composition	unit cell (lab-measured)
MoP (P-6m2, WC type)	a = 3.223 Å, c = 3.191 Å
Cu2GeS3 (α, monoclinic, monoclinic supercell description)	a = 7.464 Å, b = 22.38 Å, c = 10.63 Å